The band gap is 1.72 eV in AgSbS2, against 1.5 eV in NaSn0.5Fe0.5S2. Another example is CdYb2S4, with a band gap of approximately 2.5 eV. ZnEuGeS4 is characterized by a band gap of 2.26 eV. For Pd3Ag2S, the band gap is zero. CaLa2S4 is characterized by a band gap of 2.7 eV.